Reported measurements

As measured, Si (amorphous, solar-cell material, probably hydrogenated) is found to have a band gap of 1.75 eV.
Ba2InSbSe5 (orthorhombic) was studied experimentally, and its band gap equals 1.92 eV.
P (black phosphorus, direct, bulk) was studied experimentally, and its band gap equals 0.33 eV.
As measured, Si (bulk) is found to have a band gap of 1.12 eV.
InAs (thermal band gap, 300 K) was studied experimentally, and its band gap equals 0.36 eV.
As measured, La6CdGe2S14 (polycrystal) is found to have a band gap of 2.3 eV.
VO2 was studied experimentally, and its band gap equals 0.8 eV.
ZnS (approximate) was studied experimentally, and its band gap equals 3.6 eV.
As measured, ZnSb is found to have a band gap of 0.56 eV.
As measured, Sr3Al2O6 is found to have a band gap of 6.3 eV.
KCl (77 K) was studied experimentally, and its band gap equals 8.5 eV.
ZrO2 was studied experimentally, and its band gap equals 5.83 eV.
CeO2 was studied experimentally, and its band gap equals 3.5 eV.
As measured, Na9Sb(Ge2S6)2 (monoclinic, approximate) is found to have a band gap of 2.58 eV.
As measured, Se (monoclinic) is found to have a band gap of 2.25 eV.
As measured, PbTe is found to have a band gap of 0.28 eV.